{"formula": "CdF2 (cubic, 298 K)", "source": "lab-measured", "standard entropy [J/(mol K)]": 77.4}
{"formula": "NaNO3 (298 K)", "source": "lab-measured", "standard entropy [J/(mol K)]": 116.5}